Values from experiment

Task: give the experimental result for Mo (293 K).
Answer: volume thermal expansion coefficient 15 10⁻⁶/K

Task: give the experimental result for Pb0.97Cd0.03TiO3 (cubic, average bulk (volume) coefficient, 773 to 973 K).
Answer: volume thermal expansion coefficient 38.3 10⁻⁶/K

Q: What volume thermal expansion coefficient has been measured for CaMgSi2O6 (diopside)?
A: 20 10⁻⁶/K.

Q: What volume thermal expansion coefficient has been measured for RbI (Fm-3m, B1, 196 to 273 K)?
A: 119 10⁻⁶/K.

Q: What volume thermal expansion coefficient has been measured for Al6Si2O13 (mullite, 71.2% Al2O3, 28.6% SiO2, 573 to 1173 K)?
A: 16.7 10⁻⁶/K.

Q: What volume thermal expansion coefficient has been measured for Li (273 to 451 K)?
A: 170 10⁻⁶/K.

Task: give the experimental result for KIO3 (P1, triclinic, 195 to 288 K).
Answer: volume thermal expansion coefficient 95 10⁻⁶/K

Task: give the experimental result for FeAl2O4 (Fd-3m, spinel, 298 K).
Answer: volume thermal expansion coefficient 18.4 10⁻⁶/K

Q: What volume thermal expansion coefficient has been measured for Al3.92Cr0.50Si1.58O9.79 (Pbam, mullite, about 10 wt% Cr2O3, 573 to 1273 K)?
A: 14.7 10⁻⁶/K.

Q: What volume thermal expansion coefficient has been measured for H2O (P63/mmc, ice Ih, 173 K)?
A: 85 10⁻⁶/K.

Task: give the experimental result for Sr3B2SiO8 (powder, 298 K).
Answer: volume thermal expansion coefficient 36.1 10⁻⁶/K

Task: give the experimental result for Al (100 K).
Answer: volume thermal expansion coefficient 36 10⁻⁶/K

Task: give the experimental result for AgBr (300 K).
Answer: volume thermal expansion coefficient 105 10⁻⁶/K

Task: give the experimental result for PbBr2 (mean over range, 273 to 323 K).
Answer: volume thermal expansion coefficient 90 10⁻⁶/K

Q: What volume thermal expansion coefficient has been measured for RbCl (Fm-3m, rock salt, 300 K)?
A: 114.4 10⁻⁶/K.

Q: What volume thermal expansion coefficient has been measured for SiO2 (quartz, 298 K)?
A: 35.6 10⁻⁶/K.